Laboratory data

Experiment gives C (amorphous, film, diamond-like carbon, KrF laser-sputtered from graphite, low-absorption film) an optical gap of 1.7 eV.
Experiment gives ZnO (film, direct, anodized film on Zn, Tauc plot from reflectance, 298 K) an optical gap of 3.3 eV.
Experiments find that Ta2O5 (film, crystalline, annealed at 750 C, 0.15 um thick, ellipsometry) has an optical gap of 5.1 eV.
Experiments find that SrSnO3 (film, polycrystalline film on silica, UV-vis absorption, 298 K) has an optical gap of 4.2 eV.
Experiment gives Si0.82H0.18 (amorphous, film, a-Si:H, 18 at.% H, deposited at room temperature) an optical gap of 1.8 eV.
Experiment gives SrSnO3 (direct allowed transition, undoped, UV-visible absorption, 298 K) an optical gap of 3.9 eV.
Experiment gives Ba0.5Sr0.5TiO3 (film, spin-coated at 8000 rpm on Si, annealed at 850 C, Tauc plot from reflectance) an optical gap of 3.2 eV.
Experiment gives Ge0.07GaN (P63mc, film, 1.6e+16 carriers per cm³, wurtzite, direct, n-type, sputtered at 100 C, 120 W, UV-Vis absorption, 298 K) an optical gap of 3.1 eV.
Experiment gives Bi4SbO8Cl (powder, Sillen-Aurivillius) an optical gap of 2.5 eV.
Experiments find that C (amorphous, film, diamond-like carbon, KrF laser-sputtered from graphite, 32% sp2) has an optical gap of 1.5 eV.
Experiments find that BN (amorphous, film, CVD from decaborane and NH3) has an optical gap of 5.9 eV.
Experiments find that GeTe2 (film, annealed at 60 °C, partly crystallised, Tauc plot) has an optical gap of 0.8 eV.